Experiments find that Ta2O5 (alpha, wavelength not clearly stated, middle principal value) has a refractive index of 2.3.
Experiments find that LiNbO3 (R3c, ilmenite, in the basal plane) has a refractive index of 2.286.
Experiment gives Ca3BaAl6O12(SO4) (at 589 nm, cubic) a refractive index of 1.5779.
Experiment gives MgF2 (film, optical coating) a refractive index of 1.38.